formula	diffusion prefactor D0 (measured) [cm²/s]
CuZn (β-brass, disordered, for Cu, 770 to 1090 K)	0.011
GaAs (F-43m, zinc blende, for Cd, 1141 to 1422 K)	0.05
AlSb (for Cu, 423 to 773 K)	0.0035
PbCl2 (for Pb)	7.8